Experimental results

As measured, CaCO3 (R-3c, calcite) is found to have a bulk modulus of 74 GPa.
NaCl (from single-crystal elastic constants, 400 K) was studied experimentally, and its bulk modulus equals 24 GPa.
H2 (P63/mmc, hcp, 75% ortho-H2, 4.2 K) was studied experimentally, and its bulk modulus equals 0.2 GPa.
As measured, SiC (moissanite, isothermal) is found to have a bulk modulus of 227 GPa.
Bi (298 K) was studied experimentally, and its bulk modulus equals 33 GPa.
Mg60Cu25Gd15 (amorphous) was studied experimentally, and its bulk modulus equals 47 GPa.
As measured, Fe (P63/mmc, hcp, equation-of-state fit extrapolated to zero pressure) is found to have a bulk modulus of 191 GPa.
As measured, CaF2 (Fm-3m, fluorite) is found to have a bulk modulus of 81 GPa.
As measured, RbCl (Fm-3m, NaCl type) is found to have a bulk modulus of 16 GPa.
Mg0.87Fe0.13SiO3 (Pnma, bridgmanite, isothermal) was studied experimentally, and its bulk modulus equals 244 GPa.
As measured, Na0.7WO3 (cubic, Hill average of measured adiabatic single-crystal elastic constants, 436 K) is found to have a bulk modulus of 139 GPa.
CoSb3 (Im-3, skutterudite) was studied experimentally, and its bulk modulus equals 90 GPa.